Measured properties

## Te (at photon energy 44.3 meV, nonparabolic band, along c, 300 K)
Experimental results
electron mass: 0.079 m_e

## InP
Experimental results
electron mass: 0.0795 m_e

## BaSnO3 (film, La-doped, epitaxial on (001) SrTiO3, from thermopower vs carrier density, 298 K)
Experimental results
electron mass: 0.4 m_e

## SiC (P63mc, 6H, geometric mean of the M-Gamma and M-K masses, in the basal plane)
Experimental results
electron mass: 0.42 m_e

## GaN (along c)
Experimental results
electron mass: 0.2 m_e

## Cd2SnO4 (film, 7e+20 carriers per cm³, degenerate n-type, sputtered, from real permittivity, 298 K)
Experimental results
electron mass: 0.36 m_e

## ZnSb (Pbca, orthorhombic, longitudinal)
Experimental results
electron mass: 0.175 m_e

## CdS (average weighted mass)
Experimental results
electron mass: 0.21 m_e

## CdSe (P63mc, wurtzite, density-of-states, 300 K)
Experimental results
electron mass: 0.12 m_e

## PbTe (low temperature, longitudinal)
Experimental results
electron mass: 0.25 m_e

## GaAs (band-edge curvature mass, Γ valley)
Experimental results
electron mass: 0.067 m_e

## GaSb (degenerate n-type, 4.2 K)
Experimental results
electron mass: 0.052 m_e